Laboratory data

| formula | cohesive energy [eV per atom], lab-measured |
|---|---|
| Mn2O3 | 4.7 |
| TaS2 | 5.9 |
| Cd (heat of sublimation) | 1.2 |
| Si (enthalpy of evaporation) | 4.7 |
| Ta (heat of sublimation) | 8.1 |
| LaCl3 | 4.8 |
| OsS2 | 5.1 |
| Fe0.947O (cubic, 0 K) | 4.8 |
| AlP (F-43m, zincblende) | 4.2 |
| FeS2 (Pa-3, pyrite) | 3.9 |
| Ho | 3 |
| W (sublimation energy) | 8.3 |
| P4O10 (hexagonal, 0 K) | 5 |
| Sb (0 K) | 2.7 |
| Cu (0 K) | 3.5 |
| PbO2 | 3.3 |
| Ar (solid, sublimation energy at 0 K, 0 K) | 0.082 |
| Rb (0 K) | 0.86 |
| Mo2C (β, hexagonal, atomization energy from thermochemical data at 298 K, 298 K) | 7.2 |
| I (orthorhombic, atomisation enthalpy at 298 K, 298 K) | 1.1 |
| Ir | 6.5 |
| Na (approximate value, 298 K) | 1.1 |
| Ag (heat of vaporization at room temperature, 298 K) | 3.2 |
| GeS2 | 3.6 |
| Cs (sublimation enthalpy to monatomic gas, 298 K) | 0.82 |
| Na (heat of vaporization at room temperature, 298 K) | 1.1 |
| Be (sublimation energy) | 3.3 |
| Mn (heat of sublimation to atoms) | 3 |
| SrO (atomization enthalpy at 298 K, from measured heats, 298 K) | 5.2 |
| I (sublimation enthalpy at 298 K, 298 K) | 1.1 |
| CsCl | 3.2 |
| NaCl | 3.1 |